Measured properties

By experiment, one obtains for MnS (powder, α, cubic magnetic cell, twice the chemical cell edge, 4.2 K) a unit cell of a = 10.423 Å.
By experiment, one obtains for BiSeI (SbSI type) a unit cell of a = 8.7 Å, b = 4.22 Å, c = 10.57 Å.
By experiment, one obtains for Np (β, tetragonal, phase stable from 280 to 577 C) a unit cell of a = 4.895 Å, c = 3.386 Å.
Measurements on FeCr2O4 (Fd-3m, chromite, spinel) yield a unit cell of a = 8.35 Å.
By experiment, one obtains for Nd0.5Gd1.5Fe16Co (R-3m, powder, Th2Zn17 type, 298 K) a unit cell of a = 8.501 Å, c = 12.5 Å.
By experiment, one obtains for Fe8Be6Si6O24S2 (P-43n, danalite) a unit cell of a = 8.218 Å.
By experiment, one obtains for BaAl2Si3O10(H2O)4 (edingtonite) a unit cell of a = 9.523 Å, b = 9.644 Å, c = 6.506 Å.
Measurements on Pb10(AsO4)6Cl2 (apatite) yield a unit cell of a = 10.24 Å.
Measurements on Ca2Si (PbCl2 type) yield a unit cell of a = 9.002 Å, b = 7.667 Å, c = 4.799 Å.
By experiment, one obtains for CdSb (orthorhombic) a unit cell of a = 6.47 Å, b = 8.24 Å, c = 8.53 Å.
By experiment, one obtains for Ta2Be17 (R-3m, Th2Zn17 type) a unit cell of a = 7.388 Å, c = 10.74 Å.
By experiment, one obtains for BeMo3 (Pm-3n) a unit cell of a = 4.9 Å.
By experiment, one obtains for B (P42/nnm, tetragonal) a unit cell of a = 8.74 Å, c = 5.06 Å.
By experiment, one obtains for Cu2GeSe3 (diamond type) a unit cell of a = 5.55 Å.
By experiment, one obtains for Cd2P2Se6 (rhombohedral) a unit cell of c = 20.079 Å.
By experiment, one obtains for WP2 (MoP2 type) a unit cell of a = 3.166 Å, b = 11.161 Å, c = 4.973 Å.